Measured properties

Experiments find that Hf (P6/mmm, hP3, AlB2 type, to bcc cI2-W type, 298 K) has a transition pressure of 71 GPa.
Experiments find that UPd2Al3 (hexagonal, to orthorhombic) has a transition pressure of 25 GPa.
Experiment gives P (rhombohedral A7, to six-coordinated beta-Po (primitive cubic) structure) a transition pressure of 10.2 GPa.
Experiment gives ZnS (F-43m, sphalerite, to sodium chloride structure) a transition pressure of 15 GPa.
Experiments find that N (amorphous, η (amorphous nonmolecular), to cubic gauche cg-N, above 2000 K, approximate) has a transition pressure of 110 GPa.
Experiments find that InAs (F-43m, cF8, F-43m, to InAs II (cF8, Fm-3m)) has a transition pressure of 7 GPa.
Experiments find that SiO2 (quartz, first shock transition threshold) has a transition pressure of 14.5 GPa.
Experiment gives NaClO3 (I, to phase II, 343 K) a transition pressure of 1.4906 GPa.
Experiment gives HgTe (cinnabar, to rock salt structure) a transition pressure of 8 GPa.
Experiments find that PbO2 (P42/mnm, rutile, to CaF2 type, coordination 6 to 8) has a transition pressure of 7 GPa.
Experiments find that CaAl2Si2O8 (P-1, anorthite, P-1, to I-1 anorthite, continuous; Al,Si-disordered sample, QOD = 0.78) has a transition pressure of 4.8 GPa.
Experiment gives Si (Fd-3m, diamond, to beta-Sn structure) a transition pressure of 11 GPa.
Experiments find that Gd (R-3m, Sm-type, to double hcp (dhcp) structure) has a transition pressure of 6.5 GPa.
Experiment gives Fe2TiO4 (tetragonal spinel, to calcium titanate (CaTi2O4) type, approximate, 298 K) a transition pressure of 15 GPa.
Experiment gives SbCl3 (I, to phase II, 348 K) a transition pressure of 0.3475 GPa.
Experiment gives Te (to Te-III, 300 K) a transition pressure of 7.4 GPa.
Experiments find that RbCl (Fm-3m, rock-salt, to CsCl structure, approximate) has a transition pressure of 0.4903 GPa.
Experiment gives HgTe (F-43m, zincblende, to cinnabar structure) a transition pressure of 1.3 GPa.
Experiments find that S (S-II, bct, to S-III, onset; complete at 100 GPa) has a transition pressure of 75 GPa.
Experiment gives Cs (II, to Cs III, 298 K) a transition pressure of 4.17 GPa.
Experiment gives MgSiO3 (perovskite, to postperovskite (CaIrO3 type, Cmcm), approximate, 2500 K) a transition pressure of 125 GPa.
Experiment gives Sb (Sb-II (tetragonal incommensurate host-guest), to Sb-III, cI2-W type (bcc), 298 K) a transition pressure of 28 GPa.
Experiment gives CaH2 (Pnma, cotunnite, to hexagonal Ni2In structure) a transition pressure of 15 GPa.
Experiment gives InSe (γ (InSe-I), to rock-salt (InSe-III), approximate, 298 K) a transition pressure of 10 GPa.
Experiment gives Fe (bcc, to hcp) a transition pressure of 10 GPa.
Experiments find that NpBi (Fm-3m, NaCl type, to CsCl type, 298 K) has a transition pressure of 8 GPa.
Experiment gives BaTe (Fm-3m, NaCl type, to CsCl type (coordination 6 to 8)) a transition pressure of 4.8 GPa.
Experiment gives Cs (Fm-3m, cF4-Cu type (Cs-II), to oC84 (Cs-III), 298 K) a transition pressure of 4.2 GPa.
Experiment gives Ga2O3 (C2/m, β, to α-Ga2O3 (corundum type), onset on compression without pressure medium) a transition pressure of 3 GPa.
Experiment gives SrSe (Fm-3m, rock salt (B1), to CsCl-type (B2) structure) a transition pressure of 14 GPa.
Experiment gives P (rhombohedral, to simple cubic structure, approximate) a transition pressure of 10 GPa.
Experiment gives MnO2 (P42/mnm, rutile type, to CaF2 type) a transition pressure of 25 GPa.